{"formula": "ThO2 (given as specific gravity)", "source": "experimental", "density [g/cm³]": 10.03}